Laboratory data

When Al (99.996% purity, 293 K) is measured, the resistivity is 2.7 μΩ cm.
When Pb (near room temperature, 298 K) is measured, the resistivity is 21 μΩ cm.
When Al (conductivity, commercial high purity, 298 K) is measured, the resistivity is 2.9 μΩ cm.
When Cu (electrodeposit, 293 K) is measured, the resistivity is 1.7 μΩ cm.